Reported measurements

formula & method & defect level below the conduction band [eV] \\
\hline
KI (2+ ground state, optical photoionization threshold, approximate, for Eu, 298 K) & experiment & 4.7 \\
Si (activation enthalpy, for CH complex) & experiment & 0.16 \\
Si0.75Ge0.25 (film, acceptor, relaxed epilayer, n-type Sb-doped, apparent activation energy, for Sb-vacancy pair) & experiment & 0.51 \\
Si (acceptor, (-/0), for vacancy-phosphorus pair) & experiment & 0.43 \\
GaN (donor, approximate, for N vacancy) & experiment & 0.06 \\
Si (substitutional double donor, first ionization (0/+), for Se) & experiment & 0.31 \\
SiC (4H, donor, V4+/V5+, approximate, for V) & experiment & 1.6 \\
Si (acceptor, for Hg) & experiment & 0.36 \\
Si (acceptor, atomic configuration uncertain, for Ag) & experiment & 0.54 \\
Si (Fd-3m, diamond, shallow donor, for P) & experiment & 0.045 \\
Ge (double donor, first level, 0/+, for Te) & experiment & 0.1 \\
Si (donor, P-doped Czochralski silicon after prolonged annealing, for oxygen-related shallow donor) & experiment & 0.04 \\